formula	electron mass (experimental) [m_e]
CdTe	0.098
InSb (F-43m, zincblende, 77 K)	0.0145
Si (high purity n-type, transverse, 1.26 K)	0.1905
CuInSe2 (300 K)	0.09